[measured] La2O3 (298 K): standard entropy = 127.4 J/(mol K)
[measured] Se (black, 298.15 K): standard entropy = 42.4 J/(mol K)
[measured] Mg (P63/mmc, hcp, 298 K): standard entropy = 32.7 J/(mol K)
[measured] AgBiS2 (298 K): standard entropy = 166.3 J/(mol K)
[measured] B2O3 (amorphous, vitreous, 298 K): standard entropy = 77.8 J/(mol K)
[measured] Tm (P63/mmc, hcp, 298 K): standard entropy = 74.01 J/(mol K)
[measured] K3Fe(CN)6 (298 K): standard entropy = 426 J/(mol K)
[measured] KAlSiO4 (kaliophilite, 298 K): standard entropy = 133.1 J/(mol K)
[measured] Cu (native copper, 298 K): standard entropy = 33.14 J/(mol K)
[measured] SrBr2 (298 K): standard entropy = 135.1 J/(mol K)
[measured] PbF2 (beta): standard entropy = 114.43 J/(mol K)
[measured] PbSO4 (298 K): standard entropy = 140.2 J/(mol K)
[measured] Tl (hexagonal, 298 K): standard entropy = 64 J/(mol K)
[measured] SiC (beta cubic, 298 K): standard entropy = 16.61 J/(mol K)
[measured] Li2O2 (298 K): standard entropy = 56.48 J/(mol K)
[measured] Na2SiO3 (298.15 K): standard entropy = 113.85 J/(mol K)
[measured] NH4ClO4 (solid, 298 K): standard entropy = 186.2 J/(mol K)
[measured] FeOOH (goethite, 298 K): standard entropy = 60 J/(mol K)
[measured] Al2O3(H2O)3 (gibbsite (also labelled bayerite), 298.15 K): standard entropy = 136.9 J/(mol K)
[measured] TlBrO3 (298 K): standard entropy = 169 J/(mol K)
[measured] MnWO4 (298 K): standard entropy = 133 J/(mol K)
[measured] VO2Cl (298 K): standard entropy = 96 J/(mol K)
[measured] H6(NH4)3Al5(PO4)8(H2O)18 (ammonium taranakite): standard entropy = 1422.1 J/(mol K)
[measured] KAlSi2O6 (leucite, 298 K): standard entropy = 200 J/(mol K)
[measured] Al2O3 (R-3c, corundum, 298.15 K): standard entropy = 50.9 J/(mol K)
[measured] NaBr (298 K): standard entropy = 87 J/(mol K)
[measured] Ca(H2PO4)2(H2O) (298 K): standard entropy = 260 J/(mol K)
[measured] S (α (orthorhombic), 298.15 K): standard entropy = 32.056 J/(mol K)
[measured] KMgCl3(H2O)6 (298 K): standard entropy = 461.6 J/(mol K)
[measured] Eu (cubic): standard entropy = 78 J/(mol K)
[measured] TiN (cubic, 298 K): standard entropy = 30.3 J/(mol K)
[measured] CaTe (cubic): standard entropy = 77 J/(mol K)